Measured properties

Researchers measured Bi2Te3 (R-3m, rhombohedral) and found that its density is 7.7 g/cm³. Researchers measured Cd0.9Zn0.1Te and found that its density is 5.8 g/cm³. Researchers measured HgTe (290 K) and found that its density is 8.1 g/cm³. When CeFCO3 (hexagonal) is measured, the density is 5 g/cm³. When Tl (hexagonal) is measured, the density is 12 g/cm³. When Cu2ZnSiS4 (α, orthorhombic, experimental density) is measured, the density is 3.9 g/cm³. When Pt0.4417Rh0.5583 (composition converted from weight percent) is measured, the density is 17 g/cm³. Researchers measured SiO2 (quartz, smoky quartz) and found that its density is 2.6 g/cm³. When Se (410 K) is measured, the density is 4.7 g/cm³. Researchers measured S (α (A16)) and found that its density is 2 g/cm³. When ZrO2 (tetragonal, theoretical (fully dense)) is measured, the density is 6.1 g/cm³. Researchers measured NaF (293 K) and found that its density is 2.8 g/cm³. Researchers measured POBr3 (194 K) and found that its density is 3.3 g/cm³. When Se (R-3, rhombohedral Se6 (cyclohexaselenium), X-ray density, 293 K) is measured, the density is 4.7 g/cm³. When CaSO4 (Cmcm, anhydrite) is measured, the density is 3 g/cm³. When NdBr3 (orthorhombic) is measured, the density is 5.3 g/cm³.